It takes around 2.2 eV to lift an electron across the band gap of Fe2TiO5. With a band gap of 0.06 eV, FeSi is a narrow-gap material.